compound & method & melting point [°C] \\
\hline
BaH2 & experiment & 1200 \\
Ti (bcc (β)) & experiment & 1670 \\
K3Cd2F7 (incongruent) & experiment & 728 \\
W2C (P63/mmc, L'3 type, hexagonal) & experiment & 2700 \\
Np (γ) & experiment & 644 \\
In (A6) & experiment & 157 \\
Ba2Zn7F18 (incongruent) & experiment & 780 \\
Na2Se6 & experiment & 258 \\
CaMgSiO4 (monticellite, incongruent) & experiment & 1500 \\
S & experiment & 115 \\
Ti4P3 (cubic, incongruent (peritectic)) & experiment & 2060 \\
CrO3 & experiment & 198 \\
WF6 (cubic) & experiment & 2.3 \\
KAlSi3O8 (orthoclase) & experiment & 1170 \\
Na2NbCl6 & experiment & 582 \\
MgO (periclase, approximate) & experiment & 2800 \\
MnI2 (P-3m1) & experiment & 638 \\
Li4SiO4 (congruent) & experiment & 1260 \\
ZnSeO3 & experiment & 621 \\
MnB (Pnma, orthorhombic) & experiment & 1890 \\
KBe2F5 (α) & experiment & 350 \\
SnH4 & experiment & -150 \\
CaS & experiment & 2520 \\
CdSe0.15Te0.85 (congruent minimum, composition approximate) & experiment & 1090 \\